Experimental results

composition, source, diffusion prefactor D0 [cm²/s]
"Nb (Im-3m, bcc, for N)", experimental, 0.026
"Fe (for Ni, 1054 to 1173 K)", experimental, 9.9
"Sn (for Sn, along [100], 433 to 496 K)", experimental, 10.7
Si (for Au), experimental, 170
"Si (intrinsic diffusion, for P)", experimental, 4.7
"Pr (polycrystal, β, for Ag)", experimental, 0.032
"Ag (for Pt, 1094 to 1232 K)", experimental, 1.9
"Cu0.528Zn0.472 (polycrystal, β, disordered, for Ag, 743 to 973 K)", experimental, 0.014
"CsCl (for Xe, 740 to 920 K)", experimental, 0.1
"Ni (above Curie point, for H, 623 to 873 K)", experimental, 0.00421
"Pd (polycrystal, for Fe, 1373 to 1523 K)", experimental, 0.18
"CdS (same parallel and perpendicular to c, for Cu, 723 to 1023 K)", experimental, 0.0015